Experimental results

UO2.67 (298 K) was studied experimentally, and its formation enthalpy equals -1191.6 kJ/mol. As measured, WOCl4 (tetragonal, 298 K) is found to have a formation enthalpy of -671.1 kJ/mol.